Reported measurements

## Nd2NiMnO6 (P21/c, ceramic, monoclinic double perovskite)
Experimental results
magnetic order: ferromagnetic

## Ag5V3F14
Experimental results
magnetic order: ferrimagnetic

## Mn2GeO4 (Pnma, powder, α, olivine, complicated spin structure with spiral component at 4.2 K)
Experimental results
magnetic order: antiferromagnetic

## FeOOH (δ', feroxyhyte)
Experimental results
magnetic order: ferrimagnetic

## Rh2MnAl (Fm-3m, L2_1 Heusler)
Experimental results
magnetic order: antiferromagnetic

## Cr0.5Fe0.5Ge4 (powder, pseudo-tetragonal, beta-NiHg4-related, weak itinerant ferromagnet)
Experimental results
magnetic order: ferromagnetic

## Fe80B20
Experimental results
magnetic order: ferromagnetic

## LaCo2P2 (Co moments in ab plane)
Experimental results
magnetic order: ferromagnetic

## Co0.3Fe0.7Si
Experimental results
magnetic order: ferromagnetic

## FeO (Fm-3m, NaCl structure, never exactly stoichiometric)
Experimental results
magnetic order: antiferromagnetic

## PrFe2Si2
Experimental results
magnetic order: antiferromagnetic

## MnO (Fm-3m, rock-salt, moments parallel within (111) planes, opposite in successive planes, 80 K)
Experimental results
magnetic order: antiferromagnetic